Task: give the experimental result for PbNb4O11 (at 1064.2 nm, d32, point group mm2).
Answer: second-harmonic coefficient -5.87 pm/V

Task: give the experimental result for Ba2NaNb5O15 (d31).
Answer: second-harmonic coefficient -14.66 pm/V